Measured properties

When Mn80.1Ni19.9 (polycrystal, 293 K) is measured, the shear modulus is 36 GPa. Researchers measured InSb (isotropic average) and found that its shear modulus is 23 GPa. When Fe2SiO4 (Pnma, olivine, Hill average of single-crystal constants, 298 K) is measured, the shear modulus is 50.9 GPa. Researchers measured Al2SiO5 (sillimanite, isotropic aggregate value, 298 K) and found that its shear modulus is 91.5 GPa. When Gd3Ga5O12 (Ia-3d, garnet, average from measured elastic constants) is measured, the shear modulus is 88 GPa. Researchers measured TlCl (Pm-3m) and found that its shear modulus is 9 GPa. When W (1073 K) is measured, the shear modulus is 141.3 GPa. When BaSO4 (Pnma, barite) is measured, the shear modulus is 23.8 GPa. When Al (polycrystal) is measured, the shear modulus is 24.8 GPa. When Mn (α-Mn) is measured, the shear modulus is 79.5 GPa. When W (resolved along <111> on {110}, {211} or {321}, relaxed and unrelaxed equal) is measured, the shear modulus is 164 GPa. When BeO (ceramic, α, 99.5% BeO ceramic) is measured, the shear modulus is 148 GPa.